- CuCr2S4 (approximate): Curie temperature (measured) 335 K
- Ho3Ni7B2 (P63/mmc): Curie temperature (measured) 14.6 K